Experiments find that SiC (ceramic, reaction-sintered, density 3.10 g/cm3, 373 K) has a thermal conductivity of 200 W/(m K).
Experiments find that CaYAlO4 (I4/mmm, K2NiF4 type, Yb-doped laser crystal) has a thermal conductivity of 3.6 W/(m K).
Experiments find that Bi0.5Sb1.5Te3 (total, before nanostructuring, 473 K) has a thermal conductivity of 1.9 W/(m K).
Experiment gives Bi2Te3 (bulk reference, approximate, along c, 298 K) a thermal conductivity of 0.5 W/(m K).
Experiment gives Sn a thermal conductivity of 73 W/(m K).
Experiment gives C (graphite, pyrolytic graphite, parallel to layers, in the basal plane, 2000 K) a thermal conductivity of 262 W/(m K).
Experiment gives Cu (electrolytic copper, 373 K) a thermal conductivity of 393 W/(m K).
Experiment gives Al (500 K) a thermal conductivity of 237 W/(m K).
Experiments find that CaB6 (293 K) has a thermal conductivity of 23 W/(m K).
Experiments find that Pt (average over an unstated temperature range, not a room-temperature value) has a thermal conductivity of 71.6 W/(m K).
Experiment gives U (273 to 373 K) a thermal conductivity of 26.4 W/(m K).
Experiments find that Zn has a thermal conductivity of 103.8 W/(m K).